By experiment, one obtains for Al2O3 (ceramic, sintered, with about 0.2 wt% oxide sintering aid) a density of 3.981 g/cm³.
Measurements on ZnAl2O4 (293 K) yield a density of 4.58 g/cm³.
By experiment, one obtains for ThBC (P4122, from unit cell) a density of 9.47 g/cm³.
By experiment, one obtains for Na7H4Mn(IO6)3(H2O)17 (Pbcn, directly measured, 298 K) a density of 2.489 g/cm³.
By experiment, one obtains for BeO (printed as specific gravity) a density of 3.03 g/cm³.
By experiment, one obtains for Na6Mg2(SO4)(CO3)4 (tychite) a density of 2.59 g/cm³.
By experiment, one obtains for EuO (cubic, theoretical density) a density of 8.16 g/cm³.
Measurements on NaIO4 (I41/a, H0_4, tetragonal) yield a density of 4.174 g/cm³.
Measurements on HfC0.99 (Fm-3m, B1) yield a density of 12.67 g/cm³.
By experiment, one obtains for Be (at 273 or 293 K) a density of 1.86 g/cm³.
By experiment, one obtains for Cr (film, electroplated hard chromium) a density of 7.2 g/cm³.
Measurements on U (γ, bcc) yield a density of 18.06 g/cm³.